- N2H5Cl (solid, 298 K): formation enthalpy (lab-measured) -197.1 kJ/mol
- SnO2 (cassiterite, 298 K): formation enthalpy (lab-measured) -580.74 kJ/mol
- PbO2 (tetragonal): formation enthalpy (lab-measured) -277 kJ/mol
- RuO4 (298 K): formation enthalpy (lab-measured) -241 kJ/mol
- Cr3Si: formation enthalpy (lab-measured) -138.1 kJ/mol
- Sn (gray, 298.15 K): formation enthalpy (lab-measured) -2 kJ/mol
- RbN3 (tetragonal, 298 K): formation enthalpy (lab-measured) 3.9 kJ/mol
- La2Se3: formation enthalpy (lab-measured) -933.5 kJ/mol